For gallium monosulfide (GaS), the band gap is approximately 2.5 eV. Eg(calcium thiogallate) = 4.2 eV.